Researchers measured Nd0.5Sr0.5MnO3 (CE-type, charge ordered, below about 158 K) and found that its magnetic order is antiferromagnetic. When CaMn0.9Nb0.1O3 (mostly C-type, charge ordered, coexisting minor magnetic phases) is measured, the magnetic order is antiferromagnetic.